Q: What Curie-Weiss temperature has been measured for NaO2 (I)?
A: -31 K.

Q: What Curie-Weiss temperature has been measured for HoAlO3 (powder, Curie-Weiss fit 350-650 K)?
A: -44 K.

Task: give the experimental result for FeO (Fm-3m, NaCl type).
Answer: Curie-Weiss temperature -570 K

Task: give the experimental result for Bi2NiMnO6 (C2, ceramic, monoclinic double perovskite, approximate, at 10 kOe).
Answer: Curie-Weiss temperature 140 K

Task: give the experimental result for Cr2O3.
Answer: Curie-Weiss temperature -485 K

Task: give the experimental result for NdNi2P2.
Answer: Curie-Weiss temperature 10 K

Task: give the experimental result for CeNiSn (powder, field-aligned powder, approximate, same value reported across Pt-substituted series, along a).
Answer: Curie-Weiss temperature -70 K

Q: What Curie-Weiss temperature has been measured for Nd (dhcp)?
A: -15 K.

Q: What Curie-Weiss temperature has been measured for Sr2ScO3CoAs (polycrystal)?
A: 78 K.

Q: What Curie-Weiss temperature has been measured for Ce2Mg3(NO3)12(H2O)24 (low-temperature fit below about 2 K; depends on sample form)?
A: -0.0003 K.

Q: What Curie-Weiss temperature has been measured for (Mo0.4Pd0.6)0.99Fe0.01 (fcc, 1% Fe dissolved in the alloy, Curie-Weiss fit after subtracting host susceptibility)?
A: -9 K.

Q: What Curie-Weiss temperature has been measured for YbAl3?
A: -300 K.

Task: give the experimental result for ZnCr2S4 (fit above 100 K).
Answer: Curie-Weiss temperature 10 K

Q: What Curie-Weiss temperature has been measured for NdN (Fm-3m, NaCl type)?
A: 15 K.

Q: What Curie-Weiss temperature has been measured for CrAlGe (Fddd, polycrystal, TiSi2 type)?
A: 95 K.

Q: What Curie-Weiss temperature has been measured for MnS (α)?
A: -528 K.

Q: What Curie-Weiss temperature has been measured for CrHPO4(H2O)4?
A: -66 K.

Q: What Curie-Weiss temperature has been measured for CeMg3 (Fm-3m, BiF3 type)?
A: -44 K.

Task: give the experimental result for GdBa2Cu3O7 (approximate, fitted above Tc, oxygen content given only as 6+delta).
Answer: Curie-Weiss temperature -4 K

Q: What Curie-Weiss temperature has been measured for NaFeGe2O6 (C2/c, powder, pyroxene, monoclinic C2/c, Curie-Weiss fit above 100 K)?
A: -135 K.

Q: What Curie-Weiss temperature has been measured for UOSe (P4/nmm, PbFCl type, Curie-Weiss fit above 300 K transition)?
A: -120 K.

Task: give the experimental result for TlCr5S8 (powder).
Answer: Curie-Weiss temperature -208 K

Q: What Curie-Weiss temperature has been measured for NdOs4As12 (Im-3, filled skutterudite)?
A: -15 K.

Task: give the experimental result for Er2Ir2O7 (Fd-3m, pyrochlore).
Answer: Curie-Weiss temperature -26 K

Task: give the experimental result for Dy (Curie-Weiss fit above 250 K, along a).
Answer: Curie-Weiss temperature 169 K

Q: What Curie-Weiss temperature has been measured for FeSO4?
A: -16 K.

Task: give the experimental result for FeSO4(NH4)2SO4(H2O)6 (Curie-Weiss fit to paramagnetic susceptibility).
Answer: Curie-Weiss temperature -3 K

Q: What Curie-Weiss temperature has been measured for ZnCu3(OH)6Cl2 (R-3m, herbertsmithite)?
A: -300 K.

Q: What Curie-Weiss temperature has been measured for Ce7Pt3 (P63mc, Th7Fe3 type, for Ce)?
A: -12 K.

Task: give the experimental result for MoS2Eu0.89(NH3)0.9.
Answer: Curie-Weiss temperature 8.8 K

Q: What Curie-Weiss temperature has been measured for Cu0.9951Mn0.0049 (annealed, quenched-melt ingot)?
A: -0.2 K.

Task: give the experimental result for Mn2O3 (γ, approximate).
Answer: Curie-Weiss temperature -150 K